Reported measurements

[measured] Ta0.5Ti0.5 (β, cold-worked, lower-oxygen alloy): superconducting temperature = 8.8 K
[measured] Sr0.5Sm0.5FFeAs (1111): superconducting temperature = 56 K
[measured] TlSr2Ca2Cu3O9 (nominal ideal oxygen content): superconducting temperature = 100 K
[measured] Pd (irradiated with He+ ions): superconducting temperature = 3.3 K
[measured] YBa2Cu3O7 (Y-123, high-quality samples, within 1 K for ceramic, films and crystals): superconducting temperature = 92 K
[measured] SnMo6S8 (Chevrel phase): superconducting temperature = 12 K
[measured] La (cubic, zero magnetic field): superconducting temperature = 5.84 K
[measured] Hg (solid, approximate, resistance drop onset): superconducting temperature = 4.2 K